Laboratory data

- Ge (approximate value, for Ge): diffusion prefactor D0 (experimental) 10 cm²/s
- Co0.995Ni0.005 (polycrystal, contains 0.1-0.2 Mg, for Co): diffusion prefactor D0 (experimental) 1.66 cm²/s
- Pb (for Au): diffusion prefactor D0 (experimental) 0.012 cm²/s
- Si (vacancy mechanism, for Sb): diffusion prefactor D0 (experimental) 0.214 cm²/s